{"formula": "U (alpha, 293 K)", "source": "lab-measured", "elastic constant C23 [GPa]": 107.64}
{"formula": "SbSI (paraelectric (phase I), constant electric displacement, 295 K)", "source": "lab-measured", "elastic constant C23 [GPa]": 15.8}
{"formula": "NaNO2 (orthorhombic)", "source": "lab-measured", "elastic constant C23 [GPa]": 14.6}
{"formula": "Bi2Sr2CaCu2O8 (error above 10%, 298 K)", "source": "lab-measured", "elastic constant C23 [GPa]": 56}